Reported measurements

As measured, ZnF2 (P42/mnm, rutile, B2g Raman) is found to have a highest zone-centre phonon of 522 cm⁻¹. As measured, EuB6 (Pm-3m, powder, A1g mode) is found to have a highest zone-centre phonon of 1240 cm⁻¹. RbMnF3 (Pm-3m, cubic perovskite, LO mode, B-F stretching) was studied experimentally, and its highest zone-centre phonon equals 435 cm⁻¹. As measured, ZnO (P63mc, wurtzite, E1(LO), among Raman-active modes) is found to have a highest zone-centre phonon of 583 cm⁻¹. CuFeS2 (I-42d, chalcopyrite, LO, Γ4 symmetry, 300 K) was studied experimentally, and its highest zone-centre phonon equals 385 cm⁻¹. As measured, LaB6 (A1g mode, highest of the Raman-active modes) is found to have a highest zone-centre phonon of 1260 cm⁻¹. As measured, Nb2O5 (C2/c, B, 298 K) is found to have a highest zone-centre phonon of 935 cm⁻¹. RbMnF3 (Pm-3m, cubic perovskite, LO mode, 300 K) was studied experimentally, and its highest zone-centre phonon equals 435 cm⁻¹. As measured, Al2O3 (R-3c, corundum, Eu LO) is found to have a highest zone-centre phonon of 900 cm⁻¹. ZnO (P63mc, wurtzite, E1 longitudinal) was studied experimentally, and its highest zone-centre phonon equals 583 cm⁻¹. As measured, Sn (I41/amd, β-Sn, Γ5 mode) is found to have a highest zone-centre phonon of 132 cm⁻¹. As measured, GaSe (P-6m2, ε, A1' mode, 298 K) is found to have a highest zone-centre phonon of 308 cm⁻¹.